Experiments find that BaSO4 (baryte, 298 K) has a formation enthalpy of -1481.1 kJ/mol.